Laboratory data

| composition | unit cell, experimental |
|---|---|
| GaSe (γ, rhombohedral) | a = 3.755 Å, c = 23.92 Å |